Laboratory data

Mn (isothermal) was studied experimentally, and its pressure derivative of the bulk modulus equals 6.6.
As measured, Ti2O3 is found to have a pressure derivative of the bulk modulus of 4.1.
CaO (polycrystal, isothermal derivative of adiabatic modulus, 298 K) was studied experimentally, and its pressure derivative of the bulk modulus equals 5.23.
As measured, InAs (4-coordinate) is found to have a pressure derivative of the bulk modulus of 6.8.
As measured, Mg1.74Fe0.26SiO4 (wadsleyite (β), adiabatic) is found to have a pressure derivative of the bulk modulus of 4.11.
FeTiO3 (ilmenite, uncertainty 4) was studied experimentally, and its pressure derivative of the bulk modulus equals 8.
As measured, MgF2 (PbCl2 type) is found to have a pressure derivative of the bulk modulus of 7.
As measured, MgAl2O4 (adiabatic, 298 K) is found to have a pressure derivative of the bulk modulus of 4.3.